CaMgSi2O6 (diopside, along [110]) | experimental | longitudinal speed of sound 7.98 km/s